Reported measurements

Measurements on Ni (polycrystal, fcc, 99.97% min purity commercial nickel, 144 K) yield a resistivity of 2.33 μΩ cm.
By experiment, one obtains for Sb (273 K) a resistivity of 38 μΩ cm.
By experiment, one obtains for Ca (298 K) a resistivity of 3.45 μΩ cm.
By experiment, one obtains for Fe73.6Al9.9Si16.5 (film) a resistivity of 84 μΩ cm.